Reported measurements

- ZnS (film, at 550 nm, substrate at 308 K): refractive index (experimental) 2.3
- Pb3(AsO4)2 (P21/c, at 589 nm): refractive index (experimental) 2.14